Laboratory data

- Ba(NO2)2(H2O): piezoelectric coefficient d33 (measured) 3.27 pC/N
- Pb(Mg0.3333Nb0.6667)0.67Ti0.33O3 (small signal, poled): piezoelectric coefficient d33 (measured) 2820 pC/N
- ZnO (ceramic): piezoelectric coefficient d33 (measured) 9.2 pC/N
- BaTiO3 (ceramic, poled ceramic, at ultrasonic frequency, 298 K): piezoelectric coefficient d33 (measured) 190 pC/N
- BiFeO3 (ceramic, doped with 0.125 at.% Co): piezoelectric coefficient d33 (measured) 40 pC/N
- PbTiO3 (ceramic, perovskite, practical ceramic, possibly modified): piezoelectric coefficient d33 (measured) 56 pC/N
- ZnO (representative bulk value): piezoelectric coefficient d33 (measured) 12.4 pC/N
- Pb0.92La0.08(Zr0.52Ti0.48)O3 (polycrystal): piezoelectric coefficient d33 (measured) 545 pC/N
- Pb(Mg0.3333Nb0.6667)0.67Ti0.33O3 (ceramic, perovskite, composition near morphotropic phase boundary): piezoelectric coefficient d33 (measured) 690 pC/N
- K0.475Na0.475Sr0.05Nb0.95Ti0.05O3 (ceramic, perovskite, 298 K): piezoelectric coefficient d33 (measured) 200 pC/N
- (Pb0.70Ba0.30)Nb2O6 (ceramic): piezoelectric coefficient d33 (measured) 100 pC/N
- K0.475Na0.475Li0.05Nb0.95Ta0.05O3 (ceramic, sintered 1110 C): piezoelectric coefficient d33 (measured) 200 pC/N
- K0.5Na0.5Ta0.37Nb0.63O3 (poled at 2000 V/mm, 298 K): piezoelectric coefficient d33 (measured) 86 pC/N
- Bi0.74Pb0.26Fe0.6Zn0.07Ti0.33O3 (ceramic, perovskite, fine-grained, poled): piezoelectric coefficient d33 (measured) 16 pC/N
- Gd2(MoO4)3: piezoelectric coefficient d33 (measured) 0.5 pC/N
- (Bi0.5Na0.5TiO3)0.91(BaTi0.942Zr0.058O3)0.09: piezoelectric coefficient d33 (measured) 147 pC/N
- ZnO (hexagonal): piezoelectric coefficient d33 (measured) 12.3 pC/N
- BaTiO3 (ceramic, conventional sintering): piezoelectric coefficient d33 (measured) 193 pC/N
- PbTiO3 (tetragonal, bulk): piezoelectric coefficient d33 (measured) 97 pC/N
- GaN (P63mc, film, wurtzite, converse effect, polycrystalline c-axis film rigidly mounted on (100)Si, clamped by substrate, along c): piezoelectric coefficient d33 (measured) 2 pC/N
- Ba(Zr0.08Ti0.92)O3 (ceramic): piezoelectric coefficient d33 (measured) 130 pC/N
- (K0.463Na0.537)0.946Li0.054NbO3 (ceramic, <001> textured, 81% orientation degree, along [001]): piezoelectric coefficient d33 (measured) 254 pC/N
- Na0.44Bi0.47K0.03Ba0.06TiO3 (ceramic, tetragonal perovskite, poled, BaTiO3 added as sol, 97.05% dense, 298 K): piezoelectric coefficient d33 (measured) 105 pC/N
- Pb(Mg0.3333Nb0.6667)0.7Ti0.3O3 ([001] poled, domain engineered, along [001]): piezoelectric coefficient d33 (measured) 2000 pC/N